[measured] Sb2O3 (Fd-3m, at 589 nm, senarmontite): refractive index = 2.087
[measured] CoCO3 (R-3c, at 589 nm, calcite type, in the basal plane): refractive index = 1.855
[measured] Na4Zn2Si7O18(H2O)5 (Fdd2, at 589 nm, gaultite, least principal value): refractive index = 1.52
[measured] Ca8(B6O11)3Cl4(H2O)4 (P1, at 589 nm, parahilgardite, least principal value): refractive index = 1.63